Laboratory data

| composition | activation energy of diffusion [kJ/mol], measured |
|---|---|
| Fe (bcc, for C) | 87.45 |
| U (gamma, for Ni, 1059 to 1312 K) | 65.7 |
| Ti (β, bcc, high-temperature term of two-exponential fit, for Ti) | 251 |
| CeO2 (nominally undoped, probably extrinsic (impurity-influenced), for O) | 89 |
| Co0.3Ni0.7 (intrinsic diffusion in concentration gradient, for Co, 1263 to 1423 K) | 276 |
| Ni (above 631 K, for H) | 39.3 |
| Mg (chemical diffusion, up to solubility limit, for Be, 773 to 873 K) | 157.1 |
| Fe (Fm-3m, polycrystal, γ, for Pt, 1233 to 1533 K) | 296 |
| Fe (γ, for H) | 44.8 |
| Fe (α, self-diffusion, for Fe) | 280 |
| Pb (for Pd, 480 to 860 K) | 36 |
| Pd (palladium hydride, for H) | 22 |